YbAs has a band gap of 0 eV. It is a metal.

Another example is ZnYb2S4, with a band gap of 2.5 eV.